{"formula": "KYbSiS4 (monoclinic)", "source": "experimental", "monoclinic angle β [°]": 108}
{"formula": "Rb2PuF7 (K2NbF7 type)", "source": "experimental", "monoclinic angle β [°]": 90}
{"formula": "Ag3Pb6Sb11S24 (ramdohrite, monoclinic, alternative axis setting)", "source": "experimental", "monoclinic angle β [°]": 90.28}
{"formula": "KNa2ErSi8O19(H2O)5 (AV-9)", "source": "experimental", "monoclinic angle β [°]": 90.288}
{"formula": "Ho3Ni19B10 (298 K)", "source": "experimental", "monoclinic angle β [°]": 91.33}
{"formula": "Ba(BrO3)2 (form I)", "source": "experimental", "monoclinic angle β [°]": 134.17}
{"formula": "Ga2O3 (β)", "source": "experimental", "monoclinic angle β [°]": 103.83}
{"formula": "Sr2B11O16(OH)5(H2O) (p-veatchite)", "source": "experimental", "monoclinic angle β [°]": 119.1}